Researchers measured Tm (4f, final state 2L17/2, relative to Fermi level, for Tm) and found that its core-level binding energy is 10.1 eV. When Re (5p1/2, for Re) is measured, the core-level binding energy is 46 eV.